| compound | Debye temperature [°C], measured |
|---|---|
| SiC | 850 |